Mo (cubic, 298 K) was studied experimentally, and its standard entropy equals 29 J/(mol K).

NaVO3 (monoclinic) was studied experimentally, and its standard entropy equals 114 J/(mol K).

Ag2FeGeSe4 (second of two phase regions, 298 K) was studied experimentally, and its standard entropy equals 327 J/(mol K).

Li (300 K) was studied experimentally, and its standard entropy equals 29 J/(mol K).

Ce2O2S (hexagonal, 298 K) was studied experimentally, and its standard entropy equals 130 J/(mol K).

As measured, Ca5(PO4)3F (fluorapatite, 298 K) is found to have a standard entropy of 388 J/(mol K).

As measured, MgAl2O4 (298.15 K) is found to have a standard entropy of 89 J/(mol K).

As measured, Mo9O26 is found to have a standard entropy of 694 J/(mol K).

Sm (R-3m, α, 298 K) was studied experimentally, and its standard entropy equals 70 J/(mol K).

As measured, BeCl2 (298 K) is found to have a standard entropy of 76 J/(mol K).

As measured, U3As4 (298.15 K) is found to have a standard entropy of 309 J/(mol K).

BeF2 (298 K) was studied experimentally, and its standard entropy equals 53 J/(mol K).

CoF3 (hexagonal, 298 K) was studied experimentally, and its standard entropy equals 95 J/(mol K).

CrCl3 (monoclinic, 298 K) was studied experimentally, and its standard entropy equals 125 J/(mol K).

As measured, AgCl (cubic, 298 K) is found to have a standard entropy of 96 J/(mol K).

As measured, C (graphite, 298 K) is found to have a standard entropy of 5.7 J/(mol K).

As measured, LiCl (Fm-3m, B1, 298.15 K) is found to have a standard entropy of 59 J/(mol K).

NaBr (Fm-3m, B1, 298 K) was studied experimentally, and its standard entropy equals 84 J/(mol K).

KReO4 was studied experimentally, and its standard entropy equals 168 J/(mol K).

As measured, Cs2O (298 K) is found to have a standard entropy of 147 J/(mol K).

Ag (298 K) was studied experimentally, and its standard entropy equals 42 J/(mol K).

Sn (white tin, 298 K) was studied experimentally, and its standard entropy equals 52 J/(mol K).

As measured, Sr (298 K) is found to have a standard entropy of 54 J/(mol K).

InSe (rhombohedral, 298 K) was studied experimentally, and its standard entropy equals 82 J/(mol K).